Laboratory data

## CTa2 (L3')
Lab-measured results
superconducting temperature: 3.26 K

## Bi2Rb
Lab-measured results
superconducting temperature: 4.25 K

## Ba1.8La1.2Cu3O7.1 (onset)
Lab-measured results
superconducting temperature: 60 K

## CaIr2 (Laves)
Lab-measured results
superconducting temperature: 6.2 K

## BaTi2(Sb0.4Bi0.6)2O (polycrystal)
Lab-measured results
superconducting temperature: 4.5 K

## YBa2Cu3O6.864 (ceramic)
Lab-measured results
superconducting temperature: 93.8 K

## PbMo6S8
Lab-measured results
superconducting temperature: 15.2 K

## Ga
Lab-measured results
superconducting temperature: 1.05 K

## YBa1.6La0.4Cu3O7.05 (oxygen excess 0.05)
Lab-measured results
superconducting temperature: 52 K

## Nb0.9867Ga0.0133 (polycrystal, Nb-base solid solution, drawn wire, 1.0 wt.% Ga)
Lab-measured results
superconducting temperature: 9.3 K

## (Mo0.8Ru0.2)80P10B10 (amorphous, melt-quenched metallic glass)
Lab-measured results
superconducting temperature: 8.71 K

## Tl0.6LaSrCu1.4O5 (zero resistance)
Lab-measured results
superconducting temperature: 26 K

## Re (film, approximate, thin film)
Lab-measured results
superconducting temperature: 7 K

## PbBa0.8Sr1.2Y0.6Ca0.4Cu3O7.01 (ceramic, Pb2212, maximum Tc, quenched into liquid nitrogen)
Lab-measured results
superconducting temperature: 60 K

## Pr1.81Ce0.19CuO4 (electron-doped, slightly oxygen-deficient (O4-delta, delta unspecified))
Lab-measured results
superconducting temperature: 8 K

## SmBa2Cu3O6.95 (orthorhombic 123, approximate, value for the 123 family)
Lab-measured results
superconducting temperature: 90 K

## PdBi
Lab-measured results
superconducting temperature: 3.74 K

## Hg2Ba2CaCu2O8 (Hg-2212, highest reported, optimized doping, nominal oxygen content)
Lab-measured results
superconducting temperature: 44 K

## Bi2Sr2CuO6 (maximum Tc, optimal doping)
Lab-measured results
superconducting temperature: 13 K

## YOs4P12 (Im-3, filled skutterudite)
Lab-measured results
superconducting temperature: 3 K

## La1.7Pr0.1Sr0.2CuO4 (onset, oxygen content 4-y)
Lab-measured results
superconducting temperature: 36 K

## YC2 (I4/mmm, CaC2 type)
Lab-measured results
superconducting temperature: 4 K

## TmIr4B4 (tP18 (CeCo4B4 type))
Lab-measured results
superconducting temperature: 1.6 K

## MgB2 (P6/mmm, maximum Tc)
Lab-measured results
superconducting temperature: 39 K

## Nb3Sn (Pm-3n, film, A15)
Lab-measured results
superconducting temperature: 17.8 K

## TlBa2Ca2Cu3O9 (Tl-1223, nominal formula)
Lab-measured results
superconducting temperature: 114 K

## BaBi0.25Pb0.75O3 (maximum over the Pb composition range)
Lab-measured results
superconducting temperature: 13 K

## (La0.925Sr0.075)2Cu0.85Sn0.15O4
Lab-measured results
superconducting temperature: 25 K

## YBa2Cu3O6.92 (orthorhombic, maximum, approached at optimum oxygen content)
Lab-measured results
superconducting temperature: 93 K

## Al (film, oxygen-doped during evaporation, 315 A thick, on sapphire)
Lab-measured results
superconducting temperature: 1.8 K

## Zr3Bi (Pm-3n, A15, high-pressure synthesis, composition approximate)
Lab-measured results
superconducting temperature: 3.4 K

## Sn (film, heavily disordered, vapor quenched onto substrate below 6 K)
Lab-measured results
superconducting temperature: 4.5 K